| composition | unit cell, measured |
|---|---|
| AgI (F-43m, miersite, sphalerite type, 298 K) | a = 6.495 Å |
| CaZn2(OH)6(H2O)2 | a = 6.384 Å, b = 10.977 Å, c = 5.756 Å |
| ZnSe (hexagonal) | a = 3.996 Å, c = 6.53 Å |
| TiO (β (cubic, ordered), 298 K) | a = 12.54 Å |
| NaCa3(UO2)(SO4)(CO3)3F(H2O)10 (schroeckingerite) | a = 9.69 Å, b = 16.83 Å, c = 14.26 Å |
| Ti3Se4 (Cr3S4 type, body-centred I2/m cell) | a = 6.4 Å, b = 3.57 Å, c = 12.04 Å |
| Ti0.9Zr0.1Mn2.2V0.1 (Laves phase) | a = 4.84 Å, c = 7.951 Å |
| Sr5Nb4TiO17 (orthorhombic layered perovskite, 298 K) | a = 5.661 Å, b = 32.515 Å, c = 3.953 Å |